Laboratory data

formula, source, density [g/cm³]
Pb(UO2)4(PO4)2(OH)4(H2O)7 (renardite), measured, 4.3
"Na2PdO3 (C2/c, monoclinic, Li2MnO3 type, X-ray density)", measured, 5